{"formula": "Si (film, 2e+17 carriers per cm³, n-type epitaxial layer, ideality factor 1.09, with Ti)", "source": "measured", "Schottky barrier for electrons [eV]": 0.48}